Laboratory data

According to lab measurements, Al2O3 (R-3c, ceramic, α, 99.9% pure, 3.96 g/cm3, grain size 1-6 um) has a shear modulus of 158 GPa.

According to lab measurements, SiO2 (amorphous, fused silica) has a shear modulus of 31.4 GPa.

According to lab measurements, Lu has a shear modulus of 27.2 GPa.

In the laboratory, TiAl (γ) shows a shear modulus of 70.1 GPa.

In the laboratory, Cr (polycrystal) shows a shear modulus of 117 GPa.

In the laboratory, Tm (P63/mmc, hcp, 300 K) shows a shear modulus of 30.4 GPa.

According to lab measurements, Ba0.92Ca0.08TiO3 (ceramic, poled, Y55 at constant field, 298 K) has a shear modulus of 45.2 GPa.

In the laboratory, Mg (P63/mmc, hcp) shows a shear modulus of 17 GPa.

In the laboratory, Mg3Al2Si3O12 (pyrope, garnet, 298 K) shows a shear modulus of 89 GPa.

In the laboratory, NbC shows a shear modulus of 182 GPa.

According to lab measurements, SiC (ceramic, dense polycrystalline, approximate value) has a shear modulus of 190 GPa.

In the laboratory, Mg0.845Fe0.152SiO3 (orthorhombic pyroxene, isotropic average, 298 K) shows a shear modulus of 75.5 GPa.

In the laboratory, Si (Voigt-Reuss-Hill average, 298 K) shows a shear modulus of 66.7 GPa.

In the laboratory, Mg3Al2Si3O12 (pyrope) shows a shear modulus of 89.6 GPa.

According to lab measurements, Al2SiO5 (Pnma, sillimanite, Reuss average of single-crystal stiffnesses) has a shear modulus of 87.8 GPa.

In the laboratory, Pt (Fm-3m, fcc) shows a shear modulus of 61.2 GPa.

According to lab measurements, Ba (polycrystal, 298 K) has a shear modulus of 6.46 GPa.

According to lab measurements, Cu (polycrystal, cold-drawn, approximate value, 298 K) has a shear modulus of 46.09 GPa.

In the laboratory, Al2O3 (R-3c, ceramic, corundum, 99.9% pure, 15-45 um grains) shows a shear modulus of 162 GPa.

According to lab measurements, Ge (Fd-3m, diamond, along [110], 298 K) has a shear modulus of 41 GPa.

According to lab measurements, SiO2 (amorphous, fused quartz, 293 K) has a shear modulus of 31 GPa.

In the laboratory, Zn (maximum over crystal directions, 298 K) shows a shear modulus of 48.7 GPa.

In the laboratory, Th (cubic, 298 K) shows a shear modulus of 26.89 GPa.

According to lab measurements, Ti (polycrystal) has a shear modulus of 44.2 GPa.

According to lab measurements, Ge (polycrystal, 298 K) has a shear modulus of 55 GPa.

According to lab measurements, Mg (typical commercial-purity value) has a shear modulus of 16.5 GPa.

In the laboratory, Sc (hexagonal) shows a shear modulus of 29.1 GPa.

According to lab measurements, Pb (maximum over crystal directions, 298 K) has a shear modulus of 14.4 GPa.

In the laboratory, Ni (fcc) shows a shear modulus of 76 GPa.

According to lab measurements, LiBr (Fm-3m, rock salt, Hill average of single-crystal elastic constants, 295 K) has a shear modulus of 15.06 GPa.

According to lab measurements, MnO (manganosite, Hill average from single-crystal moduli, 298 K) has a shear modulus of 68.3 GPa.

In the laboratory, Pt (polycrystal, cast, 291 K) shows a shear modulus of 61 GPa.